compound, source, density [g/cm³]
"CsZnTmSe3 (orthorhombic, calculated from lattice parameters, 153 K)", measured, 5.711
HIO3, measured, 4.65